Values from experiment

Measurements on Cd (293 K) yield a thermal conductivity of 92 W/(m K).

By experiment, one obtains for LiYF4 (tetragonal) a thermal conductivity of 6.3 W/(m K).

By experiment, one obtains for AgCl (300 K) a thermal conductivity of 0.79 W/(m K).

By experiment, one obtains for AlN (P63mc, ceramic, wurtzite, hot-pressed, oxygen impurity likely, 300 K) a thermal conductivity of 74 W/(m K).

Measurements on Rb (solid) yield a thermal conductivity of 58 W/(m K).

Measurements on LaF3 (300 K) yield a thermal conductivity of 5.1 W/(m K).

By experiment, one obtains for CeFe3.5Co0.5Sb12 (Im-3, polycrystal, 5.7e+21 carriers per cm³, filled skutterudite, total, p-type, 98% dense, 298 K) a thermal conductivity of 2.2 W/(m K).

Measurements on Y (293 K) yield a thermal conductivity of 15 W/(m K).

By experiment, one obtains for ZrO2 (ceramic, 3-10% porosity, 1273 K) a thermal conductivity of 2.1 W/(m K).

By experiment, one obtains for Nd0.1Co4Sb12 (9e+19 carriers per cm³, skutterudite, nominal composition, measured void occupancy 3.2%) a thermal conductivity of 3.3 W/(m K).

By experiment, one obtains for Cu (polycrystal, annealed, 298 K) a thermal conductivity of 389 W/(m K).

Measurements on Ti (commercial construction material) yield a thermal conductivity of 19 W/(m K).

By experiment, one obtains for WC (hexagonal) a thermal conductivity of 113 W/(m K).

By experiment, one obtains for Re (873 K) a thermal conductivity of 44 W/(m K).

Measurements on NbC0.759 (293 K) yield a thermal conductivity of 9.7 W/(m K).

Measurements on PbTe (n-type, doped with 0.03 mol% PbI2, 473 K) yield a thermal conductivity of 1.9 W/(m K).

Measurements on Al2O3 (ceramic, sintered, 3-7% porosity, 373 K) yield a thermal conductivity of 29 W/(m K).

By experiment, one obtains for Fe (673 K) a thermal conductivity of 49 W/(m K).

By experiment, one obtains for Ga (along b, 77 K) a thermal conductivity of 105 W/(m K).